| compound | density [g/cm³], measured |
|---|---|
| IrAs2 (P21/c, 300 K) | 11 |
| Lu2O3 (cubic, Eu-doped scintillator host) | 9.4 |
| C (graphite, printed as specific gravity, 298 K) | 2.3 |
| Dy (P63/mmc, hcp, 293 K) | 8.5 |
| FeTe2 (Pnnm, frohbergite, calculated from X-ray cell) | 8.1 |
| CuS (covellite) | 4.7 |
| Fe3P | 7.2 |
| NH4BF4 (290.15 K) | 1.9 |
| HK5(Cu4O(B20O32(OH)8))(H2O)33 (P-1) | 2 |
| Ir (Fm-3m, fcc, 293 K) | 22 |
| BaSO4 (barite, natural, specific gravity) | 4.5 |
| Ru | 12 |
| CaFeSi2O6 (hedenbergite) | 3.5 |
| MgSiO3 (enstatite, initial density before shock) | 3.2 |
| Ag2S (P21/c, acanthite, specific gravity) | 7.3 |
| Sb2Te3 (R-3m, tetradymite) | 6.4 |